- GdMn2Ge2 (collinear, below 96.5 K): magnetic order (measured) ferrimagnetic
- BaCo2Si2O7 (non-collinear, quasi-one-dimensional): magnetic order (measured) antiferromagnetic
- Mn3ZnN (cubic antiperovskite): magnetic order (measured) antiferromagnetic
- KCrF3 (perovskite, A type): magnetic order (measured) antiferromagnetic
- Dy (P63/mmc, hcp, low-temperature state, antiferromagnetic at higher temperature): magnetic order (measured) ferromagnetic
- MnNiSi (at low temperature): magnetic order (measured) ferromagnetic
- CrSBr (A-type): magnetic order (measured) antiferromagnetic
- Rh2FeSb (tetragonally distorted Heusler): magnetic order (measured) ferromagnetic
- BiFeO3 (R3c, G-type with spiral spin modulation): magnetic order (measured) antiferromagnetic
- Fe2O3 (R-3c, α, hematite, corundum type, below -23 C; weakly ferromagnetic by canting above): magnetic order (measured) antiferromagnetic
- Gd2Ni7: magnetic order (measured) ferrimagnetic
- La0.79Ca0.21MnO3 (hole-deficient (reduced) specimen): magnetic order (measured) ferromagnetic
- Mn3O(SeO3)3 (2 K): magnetic order (measured) antiferromagnetic
- Fe2SiO4 (Pnma, fayalite, canted on M1 site, collinear on M2 site): magnetic order (measured) antiferromagnetic
- (NH4)2CuCl4(H2O)2 (tetragonal): magnetic order (measured) ferromagnetic
- Cr0.3333TiS2: magnetic order (measured) ferromagnetic
- GdMn2 (Fd-3m, C15): magnetic order (measured) antiferromagnetic
- LaPbCoSbO6 (P21/c, polycrystal, double perovskite): magnetic order (measured) antiferromagnetic
- LaVO3 (perovskite, canted): magnetic order (measured) antiferromagnetic
- KCuF3 (A type, ferromagnetic layers stacked antiferromagnetically): magnetic order (measured) antiferromagnetic
- SmPdSb (P63/mmc, CaIn2 type): magnetic order (measured) antiferromagnetic
- NiFe2O4 (298 K): magnetic order (measured) ferrimagnetic
- EuTe (Fm-3m, NaCl type, AF-II): magnetic order (measured) antiferromagnetic
- NH4MnF4: magnetic order (measured) antiferromagnetic
- NdRu2Si2 (tetragonal, below 10 K): magnetic order (measured) ferromagnetic
- YBa2Cu3O6.15: magnetic order (measured) antiferromagnetic
- CePt2In7 (coexisting incommensurate and commensurate order): magnetic order (measured) antiferromagnetic
- CePdSn: magnetic order (measured) antiferromagnetic
- VCl3 (bulk, weakly antiferromagnetic): magnetic order (measured) antiferromagnetic
- ZnMn2O4 (I41/amd, tetragonal): magnetic order (measured) antiferromagnetic
- Tb5Si2Ge2 (O(I)): magnetic order (measured) ferromagnetic
- MnAs (hexagonal): magnetic order (measured) ferromagnetic